In the laboratory, CaTi0.33Fe0.67O2.67 (octahedral site, for Fe, 4.2 K) shows a hyperfine field of 506 kOe. According to lab measurements, Y2Co14B (site 8j2, for Co, 4.2 K) has a hyperfine field of 109 kOe. According to lab measurements, Nd2Fe17N2.6 (9d site, 3-fold magnetic subgroup, for Fe, 85 K) has a hyperfine field of 371 kOe. According to lab measurements, HoIr2 (for Ir, 4.2 K) has a hyperfine field of 64 kOe. In the laboratory, MnI2 (for I, 1.7 K) shows a hyperfine field of 140 kOe. According to lab measurements, EuZn13 (extrapolated to 0 K, for Eu) has a hyperfine field of 283 kOe. According to lab measurements, Fe (Im-3m, powder, bcc α, α-Fe phase in ball-milled Cu-30 at% Fe, for Fe, 298 K) has a hyperfine field of 332 kOe. According to lab measurements, La0.5Ca0.5Mn0.99Sn0.01O3 (transferred field at Sn on Mn site, ferromagnetic cluster component, low-temperature saturation value, for Sn) has a hyperfine field of 47 kOe. According to lab measurements, Co2MnSn (Sn site, for Sn) has a hyperfine field of 105.2 kOe. In the laboratory, Co1.10Fe1.82Sb0.06O4 (spinel, octahedral site, mean of distribution, for Sb, 100 K) shows a hyperfine field of 172 kOe. According to lab measurements, Fe (Co-59 impurity in Fe host, for Co, 0 K) has a hyperfine field of 289 kOe. According to lab measurements, TmFeO3 (orthoferrite, extrapolated to 0 K, for Fe) has a hyperfine field of 545 kOe. In the laboratory, YFeO3 (distorted perovskite, extrapolated to 0 K, for Fe, 0 K) shows a hyperfine field of 549 kOe. According to lab measurements, CaTi0.60Fe0.40O2.80 (tetrahedral site, for Fe, 4.2 K) has a hyperfine field of 405 kOe. According to lab measurements, Fe3O4 (magnetite, site with 33% of the Fe, for Fe) has a hyperfine field of 498 kOe. In the laboratory, Fe3B7O13Br (trigonal boracite, site B, for Fe, 17.5 K) shows a hyperfine field of 71.6 kOe. According to lab measurements, Fe3(PO4)2(H2O)4 (Fe site 1, for Fe, 4.2 K) has a hyperfine field of 203 kOe. In the laboratory, (Fe0.89Rh0.11)2O3 (R-3c, corundum, for Fe, 82 K) shows a hyperfine field of 530 kOe. In the laboratory, Fe2O3 (extrapolated to 0 K, for Fe, 0 K) shows a hyperfine field of 544 kOe. In the laboratory, Fe0.921C0.079 (martensite, Fe nearest neighbour to octahedral C, for Fe, 77 K) shows a hyperfine field of 275 kOe. According to lab measurements, Fe16N2 (α'', Fe site, 2nd neighbour of N, for Fe, 293 K) has a hyperfine field of 314 kOe. In the laboratory, Rh2FeSn (Heusler, for Fe, 300 K) shows a hyperfine field of 257 kOe. According to lab measurements, Nd2Fe17N2.6 (18h site, 6-fold magnetic subgroup, for Fe, 85 K) has a hyperfine field of 334 kOe. In the laboratory, Fe1.05Te (Fe2 site, interstitial excess iron, for Fe, 4.2 K) shows a hyperfine field of 202 kOe. In the laboratory, Ni2MnGa (Ni site, for Ni, 4.2 K) shows a hyperfine field of 125 kOe. In the laboratory, Pd1.5MnSb (high-field pattern of two-pattern fit, for Sb, 100 K) shows a hyperfine field of 443 kOe. In the laboratory, SrMnO3 (at Sn impurity nuclei, value for 0 K, field positive, for Sn, 0 K) shows a hyperfine field of 20 kOe. According to lab measurements, Fe3O4 (powder, magnetite, spinel, A site, prepared from ferrous chloride, for Fe) has a hyperfine field of 489 kOe. In the laboratory, FeOOH (akaganéite (β), middle-field of three fitted sextets, for Fe, 4 K) shows a hyperfine field of 479 kOe. According to lab measurements, Fe3O4 (magnetite, sextet with isomer shift 0.65 mm/s; mineral in coal, for Fe, 298 K) has a hyperfine field of 465 kOe. In the laboratory, Fe2O3 (R-3c, powder, hematite, natural ore component, for Fe, 298 K) shows a hyperfine field of 513 kOe. According to lab measurements, Fe5C2 (χ, site with intermediate field, for Fe, 298 K) has a hyperfine field of 184 kOe.